Experimental results

As measured, BeAl2O4 (chrysoberyl, orthorhombic) is found to have a density of 3.6997 g/cm³.
CuFeO2 (R-3m, delafossite, calculated from cell of artificial material) was studied experimentally, and its density equals 5.52 g/cm³.
As measured, FeWO4 (ferberite, given as specific gravity) is found to have a density of 7.51 g/cm³.
As measured, FeTiO3 (ilmenite) is found to have a density of 4.5 g/cm³.